Values from experiment

composition & method & diffusion prefactor D0 [cm²/s] \\
\hline
CdS (Cd-saturated, for Cd, 973 to 1423 K) & experiment & 3.4 \\
Cu0.795Zn0.205 (polycrystal, for Zn, 1021 to 1213 K) & experiment & 0.35 \\
Si (intrinsic, positive vacancy term, for B) & experiment & 0.76 \\
Ni0.486Al0.514 (β, for In, 1273 to 1673 K) & experiment & 0.0013 \\
Fe0.8386Cr0.1614 (for Fe, 998 to 1050 K) & experiment & 0.27 \\
Fe0.85Mn0.15 (chemical interdiffusion coefficient, for Mn, 1123 to 1573 K) & experiment & 0.3 \\
U0.9Zr0.1 (γ, chemical interdiffusion, for U-Zr, 1223 to 1348 K) & experiment & 0.00095 \\
Ti (α, for N, 1173 to 1843 K) & experiment & 0.012 \\
Te (for Hg, 640 to 700 K) & experiment & 3.4e-05 \\
CdS (fast component, for Ag, 573 to 773 K) & experiment & 0.24 \\
Ti (Im-3m, β, for Co, 1673 to 1923 K) & experiment & 0.1 \\
InSb (for Sb) & experiment & 3.1e+13 \\
NiAl (Pm-3m, B2, for Ni, 1050 to 1500 K) & experiment & 0.35 \\
U (Im-3m, γ, for Mn) & experiment & 0.00018 \\
Fe (α, dilute, below 1800 K, for C) & experiment & 0.02 \\
Zr (for C, 1373 to 1873 K) & experiment & 0.036 \\
Mo0.18Ni0.82 (polycrystal, for Mo, 1223 to 1623 K) & experiment & 0.45 \\
SiO2 (amorphous, film, Ga2O3 vapour source, H2+N2, for Ga, 1373 to 1523 K) & experiment & 104000 \\
Cr (polycrystal, for N, 323 to 443 K) & experiment & 0.0003 \\
Fe (α, for Fe) & experiment & 0.5 \\
Fe (Im-3m, polycrystal, α, for Cu) & experiment & 0.57 \\
CdTe (Cd pressure of congruent sublimation, for In, 873 to 1173 K) & experiment & 0.00033 \\
Fe0.98Sb0.02 (chemical interdiffusion, for Sb, 1053 to 1223 K) & experiment & 220 \\
Si (intrinsic coefficient, during oxidizing anneal, for B, 1273 to 1473 K) & experiment & 0.032 \\